Values from experiment

Experiments find that SiC (liquid metal, with In, 1073 K) has a work of adhesion of 0.175 J/m².
Experiments find that C ((111) face, diamond, liquid metal, natural face, roughness Ra 0.010-0.013 um, with Au, 1373 K) has a work of adhesion of 0.149 J/m².
Experiments find that TiC (ceramic, liquid metal, reactive wetting, after 120 min in argon, with Al0.827Cu0.173, 1173 K) has a work of adhesion of 1.503 J/m².
Experiment gives C (graphite, liquid metal, with In) a work of adhesion of 0.105 J/m².
Experiment gives Al2O3 (sapphire, liquid metal, in vacuum, with Ni, 1773 K) a work of adhesion of 1.2 J/m².
Experiment gives SiC (ceramic, liquid metal, SiC hot-pressed with small B4C addition, with Cu, 1408 K) a work of adhesion of 0.344 J/m².
Experiments find that Al2O3 (polycrystal, solid metal, sintered at 1000 C in H2, with Fe) has a work of adhesion of 0.81 J/m².
Experiments find that SiC (ceramic, liquid metal with 48.2 at% Si, reaction-bonded SiC, with Fe, 1873 K) has a work of adhesion of 2.278 J/m².
Experiments find that Al2O3 (R-3c, (0001) face, α, liquid metal, in Ar, with Mn) has a work of adhesion of 1.19 J/m².
Experiments find that Al2O3 (R-3c, (0001) face, α, liquid metal, in vacuum, with Ga) has a work of adhesion of 0.467 J/m².
Experiments find that C (diamond, liquid alloy, with Sn0.975Ti0.025, 1423 K) has a work of adhesion of 0.865 J/m².
Experiment gives Cu (liquid metal, 200 K above melting, no ultrasound, with Sn0.398Pb0.602) a work of adhesion of 0.832 J/m².
Experiment gives C ((111) face, diamond, liquid metal, natural face, roughness Ra 0.010-0.013 um, with Sn, 1373 K) a work of adhesion of 0.136 J/m².
Experiments find that B4C (liquid metal, after 5 min, with Al, 1423 K) has a work of adhesion of 1.5 J/m².
Experiment gives CeO1.8 ((111) face, 3.6 nm Ag particles, with Ag, 300 K) a work of adhesion of 2.5 J/m².
Experiments find that TiC (ceramic, liquid metal, reactive wetting, after 120 min in argon, with Al0.983Cu0.017, 1173 K) has a work of adhesion of 1.407 J/m².
Experiment gives C (graphite, liquid metal, not carbon-saturated, with Fe, 1823 K) a work of adhesion of 3.34 J/m².
Experiment gives TiO0.86 (liquid metal, from contact angle, with Cu, 1423 K) a work of adhesion of 1.65 J/m².
Experiment gives TiO2 (ceramic, liquid Si, helium atmosphere, with Si, 1723 K) a work of adhesion of 0.52 J/m².
Experiment gives Al2O3 (R-3c, (0001) face, α, liquid metal, in He, with Pd) a work of adhesion of 1 J/m².
Experiments find that C (graphite, liquid metal, with Ni, 1823 K) has a work of adhesion of 2.63 J/m².
Experiment gives BN (cubic, liquid metal, with Ag, 1273 K) a work of adhesion of 0.16 J/m².
Experiments find that Al2O3 (sapphire, liquid metal, corrected to 1500 C, with Ni0.9918Al0.0082, 1773 K) has a work of adhesion of 1.46 J/m².
Experiments find that Fe3O4 ((111) face, solid metal particles, ultrahigh vacuum, with Ag) has a work of adhesion of 2.5 J/m².